Experiment gives NaCl (cubic) a unit cell of a = 5.628 Å.
Experiment gives S (S7) a unit cell of a = 21.77 Å, b = 20.97 Å, c = 6.09 Å.
Experiment gives TbBe13 (Fm-3c, NaZn13 type) a unit cell of a = 10.251 Å.
Experiment gives Ti2O (P-3m1, anti-CdI2 type, 298 K) a unit cell of c = 4.83 Å.
Experiment gives TiCu (P4/nmm, B11) a unit cell of c = 5.887 Å.
Experiment gives CoV0.8Al1.2O4 (Fd-3m, polycrystal, spinel) a unit cell of a = 8.233 Å.
Experiment gives Ta5B6 a unit cell of a = 22.602 Å, b = 3.139 Å, c = 3.289 Å.
Experiments find that Ho5Rh4Ge10 (P4/mbm, Sc5Co4Si10 type) has a unit cell of a = 12.934 Å, c = 4.26 Å.
Experiment gives Pd22Cd78 (γ2, ~D8_1-3) a unit cell of a = 9.92 Å.
Experiment gives IrSn (P63/mmc, NiAs type) a unit cell of a = 3.98 Å, c = 5.56 Å.
Experiment gives CaAl2Si3O10(H2O)3 (scolecite) a unit cell of a = 18.48 Å, b = 18.94 Å, c = 6.54 Å.
Experiments find that K2Ca(CO3)2 (fairchildite) has a unit cell of a = 5.272 Å, c = 13.28 Å.
Experiments find that EuTaO2N (I4/mcm, tetragonal perovskite, annealed) has a unit cell of a = 5.683 Å, c = 8.062 Å.
Experiment gives Mg2Si2O6 (enstatite) a unit cell of a = 18.22 Å, b = 8.81 Å, c = 5.21 Å.
Experiment gives KSbF6 (P-42m, tetragonal room-temperature form, 298 K) a unit cell of a = 5.16 Å, c = 10.07 Å.
Experiment gives Se (trigonal) a unit cell of a = 4.368 Å, c = 4.958 Å.
Experiment gives CaWO4 (I41/a, powder, scheelite) a unit cell of a = 5.24 Å, c = 11.35 Å.
Experiments find that Cu2FeSnS4 (tetragonal (stannite)) has a unit cell of a = 5.454 Å.
Experiments find that TlEr3C (Pm-3m, cubic antiperovskite) has a unit cell of a = 4.83 Å.
Experiment gives CrSe2 (monolayer, 1T, MBE-grown epitaxial monolayer) a unit cell of a = 3.3 Å.
Experiments find that BaTiO3 (film, tetragonal, compressively strained 56 nm film on SrTiO3) has a unit cell of a = 3.925 Å, c = 4.125 Å.
Experiment gives TiZn2 (hexagonal) a unit cell of a = 5.074 Å, c = 8.227 Å.
Experiment gives Na2Nb4O11 (monoclinic, C2/c) a unit cell of a = 10.84 Å, b = 6.162 Å, c = 12.745 Å.
Experiment gives Ga3Hf (I4/mmm, D022) a unit cell of a = 3.881 Å, c = 9.033 Å.